Laboratory data

Task: give the experimental result for Y (N1, for Y).
Answer: core-level binding energy 46 eV

Task: give the experimental result for Bi2S3 (polycrystal, 2p1/2, matrix of sample with 0.25 wt% FeCoNi added, Cl-doped, for S).
Answer: core-level binding energy 162 eV

Q: What core-level binding energy has been measured for K3Co(CN)6 (3p, for Co)?
A: 63 eV.

Task: give the experimental result for K (3p1/2, for K).
Answer: core-level binding energy 18.3 eV

Task: give the experimental result for Sr0.86Ce0.14FeO3 (powder, perovskite, O 1s, lattice oxygen component, oxygen-deficient (3-delta), for O).
Answer: core-level binding energy 529.3 eV

Q: What core-level binding energy has been measured for In (3d3/2, for In)?
A: 451 eV.

Q: What core-level binding energy has been measured for Sm2O3 (4s, for Sm)?
A: 348 eV.

Task: give the experimental result for Ta2O5 (film, orthorhombic, 4f7/2, annealed at 450 C in O2, C 1s at 285.0 eV, for Ta).
Answer: core-level binding energy 26.5 eV

Q: What core-level binding energy has been measured for Mo0.8Re0.2S2 (2p3/2, S connected to a Re atom, for S)?
A: 161.4 eV.

Q: What core-level binding energy has been measured for Re (4f7/2, referenced to C 1s = 284.6 eV, for Re)?
A: 40 eV.

Task: give the experimental result for RbCl (3d5/2, for Rb).
Answer: core-level binding energy 110.8 eV

Task: give the experimental result for Ge (2p3/2, for Ge).
Answer: core-level binding energy 1217.8 eV

Q: What core-level binding energy has been measured for Ni (3p1/2, for Ni)?
A: 67.5 eV.

Q: What core-level binding energy has been measured for ZnO (1s, referenced to adventitious C 1s at 284.9 eV, for O)?
A: 530.7 eV.

Q: What core-level binding energy has been measured for Ho2O3 (4s, for Ho)?
A: 436 eV.

Task: give the experimental result for CuO (Cu 2p3/2, lattice Cu-O component, for Cu).
Answer: core-level binding energy 933.6 eV